Experiments find that Si has a Young's modulus of 174 GPa.